Values from experiment

compound, source, unit cell
"TlBa2Ca0.5Y0.5Cu2O7 (powder, tetragonal 1212)", measured, a = 3.86 Å
Ba6Gd2Al4O15 (monoclinic), measured, "a = 18.389 Å, b = 5.939 Å, c = 7.903 Å"
"ZrO2 (monoclinic, 298 K)", measured, "a = 5.12 Å, b = 5.17 Å, c = 5.29 Å"
Si (cubic), measured, a = 5.43 Å
"CuNi0.5Mn1.5O4 (Fd-3m, spinel)", measured, a = 8.31 Å
"TlAl(SO4)2(H2O)12 (Pa-3, H4_13 (alum))", measured, a = 12.23 Å
"YbIrSn (P-62m, Fe2P type)", measured, "a = 7.49 Å, c = 3.73 Å"
KSb4F13 (I-4), measured, "a = 9.636 Å, c = 6.365 Å"
CdI2 (hexagonal), measured, "a = 4.24 Å, c = 6.84 Å"
"Np (β (Ad), form stable at 278-540 C)", measured, "a = 4.9 Å, c = 3.39 Å"
PbO (tetragonal), measured, "a = 3.955 Å, c = 4.999 Å"
"Cr3Ir (Pm-3n, A15)", measured, a = 4.668 Å